Measurements on BaF2 (Ce-doped scintillator) yield a density of 4.89 g/cm³.
By experiment, one obtains for Cu3Sn (298 K) a density of 8.9 g/cm³.